## Fe (pure, annealed, typical value)
Measured results
resistivity: 9.7 μΩ cm